- BaFe12O19 (P63/mmc, M-type, 298 K): saturation magnetisation (experimental) 0.477 T
- TbFeO3 (orthoferrite, weak net moment): saturation magnetisation (experimental) 0.0137 T